Reported measurements

compound & method & formation enthalpy [kJ/mol] \\
\hline
Mg2Sn & experiment & -70 \\
FeS (298 K) & experiment & -100 \\
SrBr2 (298 K) & experiment & -718 \\
K2SnCl6 (298 K) & experiment & -1480 \\
ZnSO4(H2O) (C2/c, 298 K) & experiment & -1300 \\
PdSi (298 K) & experiment & -58 \\
C (diamond, 298 K) & experiment & 1.9 \\
TeF4 (298 K) & experiment & -1030 \\
CeO2 (298 K) & experiment & -1080 \\
NbF5 (monoclinic, 298 K) & experiment & -1810 \\
U4O9 (β, phase stable above 348 K, value referred to 298.15 K, 298.15 K) & experiment & -4510 \\
Dy2WO6 (298 K) & experiment & -2870 \\
BaC2 (298 K) & experiment & -74 \\
ThC2 (monoclinic, 298 K) & experiment & -125 \\
Sn (grey, relative to white tin, 298 K) & experiment & -2.1 \\
ThRh5 (298 K) & experiment & -317 \\